In the laboratory, Se (δ (monoclinic)) shows a monoclinic angle β of 127.82 °.
According to lab measurements, N(SCl)2(AlCl4) (monoclinic) has a monoclinic angle β of 97.33 °.